{"formula": "Na0.42Ca0.58Al1.58Si2.42O8 (plagioclase, displacement along [100], along [010])", "source": "lab-measured", "transverse speed of sound [km/s]": 3.53}
{"formula": "SiO2 (quartz, isotropic polycrystalline average)", "source": "lab-measured", "transverse speed of sound [km/s]": 4.12}
{"formula": "InAs (F-43m, 2.4e+17 carriers per cm³, zincblende, n-type, polarised along [001], along [110], 300 K)", "source": "lab-measured", "transverse speed of sound [km/s]": 2.64}
{"formula": "Al2SiO5 (Pnma, sillimanite, Reuss average of single-crystal stiffnesses)", "source": "lab-measured", "transverse speed of sound [km/s]": 5.204}
{"formula": "MgSiO3 (perovskite, isotropic average, 298 K)", "source": "lab-measured", "transverse speed of sound [km/s]": 6.69}
{"formula": "GaP (polarised along [110], along [001], 300 K)", "source": "lab-measured", "transverse speed of sound [km/s]": 4.131}
{"formula": "In (polycrystal, 293 K)", "source": "lab-measured", "transverse speed of sound [km/s]": 0.81}
{"formula": "Mg (drawn, annealed)", "source": "lab-measured", "transverse speed of sound [km/s]": 3.05}
{"formula": "Pd64Ni16P20 (amorphous, 298 K)", "source": "lab-measured", "transverse speed of sound [km/s]": 1.8}
{"formula": "TeO2 (paratellurite, polarised along [010], along [100], 293 K)", "source": "lab-measured", "transverse speed of sound [km/s]": 3.317}
{"formula": "CdS", "source": "lab-measured", "transverse speed of sound [km/s]": 1.76}
{"formula": "Nb3Sn (24.5 at.% Sn, along [001], 4.2 K)", "source": "lab-measured", "transverse speed of sound [km/s]": 1.737}
{"formula": "SrTiO3 (Pm-3m, perovskite, Hill average of single-crystal elastic constants, 298 K)", "source": "lab-measured", "transverse speed of sound [km/s]": 4.778}
{"formula": "Ca3Al2(SiO4)3 (Ia-3d, grossular garnet, isotropic average from elastic moduli, 1300 K)", "source": "lab-measured", "transverse speed of sound [km/s]": 5.165}
{"formula": "Si", "source": "lab-measured", "transverse speed of sound [km/s]": 5.4}
{"formula": "MgSiO3 (Pnma, perovskite, 298 K)", "source": "lab-measured", "transverse speed of sound [km/s]": 6.49}